Band gap
- BaOs₄Sb₁₂: 0 eV
- OsSbS: 1.2 eV